Reported measurements

| formula | refractive index, experimental |
|---|---|
| NaBF4 (at 589 nm, ferruccite, least principal value) | 1.301 |
| NaAlSi2O6 (C2/c, at 589 nm, jadeite, middle principal value) | 1.659 |
| NaAlSiO4 (at 589 nm, uniaxial form, in the basal plane) | 1.526 |
| CaAl2Si4O12(H2O)4 (at 589 nm, laumontite, fully hydrated natural mineral, middle principal value) | 1.522 |